Values from experiment

According to lab measurements, YbAlO3 (powder, Curie-Weiss fit below 700 K) has a Curie-Weiss temperature of -99 K.
According to lab measurements, Fe2P has a Curie-Weiss temperature of 478 K.
In the laboratory, EuRu4As12 (Im-3, filled skutterudite) shows a Curie-Weiss temperature of -7.4 K.
In the laboratory, La0.5Sr1.5CoO4 (powder, K2NiF4 type, Curie-Weiss fit above 600 K) shows a Curie-Weiss temperature of 15 K.
According to lab measurements, Pr0.95Mn1.05O3 (powder) has a Curie-Weiss temperature of 25 K.
According to lab measurements, DyH2.97 (polycrystal) has a Curie-Weiss temperature of -2 K.
According to lab measurements, TbCo2Ge2 (I4/mmm, powder, ThCr2Si2 type) has a Curie-Weiss temperature of -44 K.
In the laboratory, Nd (α, fit over 35-300 K) shows a Curie-Weiss temperature of 4.3 K.
In the laboratory, Ce2Sn5 (along c) shows a Curie-Weiss temperature of -160 K.
According to lab measurements, TbCrO3 (Pnma, Cr sublattice) has a Curie-Weiss temperature of -110 K.
In the laboratory, (NH4)2Fe(SO4)2(H2O)6 shows a Curie-Weiss temperature of -3 K.
In the laboratory, NaV3(SO4)2(OH)6 (jarosite) shows a Curie-Weiss temperature of 52 K.
In the laboratory, Ho2(SO4)3 shows a Curie-Weiss temperature of -8 K.
In the laboratory, ErH2 (polycrystal) shows a Curie-Weiss temperature of -18 K.
In the laboratory, YbRu2Si2 shows a Curie-Weiss temperature of -18 K.
According to lab measurements, HoNiSi (Pnma, TiNiSi type) has a Curie-Weiss temperature of 0 K.
According to lab measurements, MnCr2O4 (spinel) has a Curie-Weiss temperature of -310 K.
In the laboratory, Tb2Ti2O7 (Fd-3m, pyrochlore) shows a Curie-Weiss temperature of -19 K.
In the laboratory, NdRh4P8Ge4 (Im-3, filled skutterudite, fitted over 100-200 K) shows a Curie-Weiss temperature of 0.64 K.
In the laboratory, FeAl2O4 (Fd-3m, spinel) shows a Curie-Weiss temperature of -76 K.
In the laboratory, CrI3 (vacancy-ordered CdCl2 type) shows a Curie-Weiss temperature of 70 K.
In the laboratory, Dy (P63/mmc, hcp) shows a Curie-Weiss temperature of 151 K.
According to lab measurements, HoCo1.96B2 has a Curie-Weiss temperature of 28 K.
In the laboratory, Nd2NiGe3 (polycrystal, AlB2-derived hexagonal, fit above 50 K) shows a Curie-Weiss temperature of -0.58 K.